composition, source, Curie temperature [K]
"Ni50.0Mn36.5Sn13.5 (polycrystal, austenite, ribbon annealed at 923 K, austenite phase)", measured, 312
Ca2NiReO6 (double perovskite), measured, 140
"Fe3Sn (P63/mmc, Ni3Sn type)", measured, 743
"Mn3AsN (perovskite, first-order transition, tetragonal below)", measured, 360
Fe17Y2, measured, 301
Fe23Y6, measured, 481
Tm, measured, 35
GdScGe, measured, 348
Mn4Si7 (bulk sample), measured, 40
"BaFe12O19 (P63/mmc, M structure (magnetoplumbite))", measured, 720
BaNiFe6O11 (Y-type hexaferrite), measured, 660
ZnCMn3, measured, 380